According to lab measurements, YLaPbSi2S8 (trigonal) has a unit cell of a = 8.95 Å, c = 26.49 Å.
In the laboratory, Yb2O3 shows a unit cell of a = 10.43 Å.
According to lab measurements, PbO (tetragonal) has a unit cell of a = 3.98 Å, c = 5.02 Å.
According to lab measurements, Hf6Co16Si7 (Fm-3m, Th6Mn23 type (G phase)) has a unit cell of a = 11.4 Å.